Values from experiment

CuFe2S3 (isocubanite, 100 g load) by measurement -> Vickers hardness 175 kgf/mm²
HgS (hypercinnabar, 25 g load) by measurement -> Vickers hardness 51 kgf/mm²
W2C (load 0.05 kgf) by measurement -> Vickers hardness 1990 kgf/mm²
Au (electrodeposited) by measurement -> Vickers hardness 60 kgf/mm²
Ag (polycrystal, very pure, air annealed at 650 °C) by measurement -> Vickers hardness 27 kgf/mm²
Ca5(PO4)3F (apatite) by measurement -> Vickers hardness 420 kgf/mm²
Na(ClO3)0.45(BrO3)0.55 (75 g load) by measurement -> Vickers hardness 182 kgf/mm²
Sn (100 g load, mechanically polished) by measurement -> Vickers hardness 6.4 kgf/mm²
Pt (film, as electroplated from molten cyanide salt) by measurement -> Vickers hardness 70 kgf/mm²
WC (approximate) by measurement -> Vickers hardness 2400 kgf/mm²
FeSb2S4 (berthierite, natural mineral, mean) by measurement -> Vickers hardness 171 kgf/mm²
MoSi2 (film, plasma-sprayed coating, 0.1 kgf load, depends strongly on spraying conditions) by measurement -> Vickers hardness 900 kgf/mm²
ThC (HV 0.05 microhardness) by measurement -> Vickers hardness 850 kgf/mm²
MnS (α, 77 K) by measurement -> Vickers hardness 208 kgf/mm²
Au (film, electroplated bump, annealed 300 C 0.5 h) by measurement -> Vickers hardness 52 kgf/mm²
NaCl (Fm-3m, NaCl structure, 77 K) by measurement -> Vickers hardness 82 kgf/mm²
Pt0.889Ga0.072Pd0.039 (polycrystal, solution treated 1000 C 0.5 h, single phase, 298 K) by measurement -> Vickers hardness 150 kgf/mm²
TiN (film, 300 g load, 5 um PVD coating on cemented carbide, substrate influence likely) by measurement -> Vickers hardness 1409 kgf/mm²
Ni3Al (powder, as-quenched rapidly solidified powder, partially ordered (S = 0.55)) by measurement -> Vickers hardness 530 kgf/mm²
CuSbS2 (chalcostibite, natural mineral, 100 g load) by measurement -> Vickers hardness 276 kgf/mm²
Pd (99.99%, vacuum annealed 3 h at 1300 C, 473 K) by measurement -> Vickers hardness 47 kgf/mm²
Ni0.779Fe0.149Cu0.047Mo0.025 (polycrystal, annealed) by measurement -> Vickers hardness 110 kgf/mm²
Au (fcc, annealed) by measurement -> Vickers hardness 20 kgf/mm²
VC by measurement -> Vickers hardness 2842 kgf/mm²
Ni3Al (powder, rapidly solidified, without Ti and B additions) by measurement -> Vickers hardness 363 kgf/mm²
Ru (polycrystal, as cast) by measurement -> Vickers hardness 390 kgf/mm²
W (HV10) by measurement -> Vickers hardness 385 kgf/mm²
Hf (HV10) by measurement -> Vickers hardness 228 kgf/mm²
Fe4N (film, γ', 25 g load, 5 um plasma-nitrided layer on mild steel, 298 K) by measurement -> Vickers hardness 760 kgf/mm²
Al2O3 (ceramic, >99% Al2O3, 0.1 kgf load) by measurement -> Vickers hardness 1900 kgf/mm²
Rh0.805Pd0.195 (HV 5) by measurement -> Vickers hardness 178 kgf/mm²
Ta (polycrystal, 99.95% pure, recrystallized sheet) by measurement -> Vickers hardness 90 kgf/mm²